Values from experiment

In the laboratory, Fe0.512Ni0.488 (50 wt% Ni, 298 K) shows a saturation magnetisation of 1.6 T.
According to lab measurements, Li0.5Fe2.5O4 (spinel) has a saturation magnetisation of 0.43 T.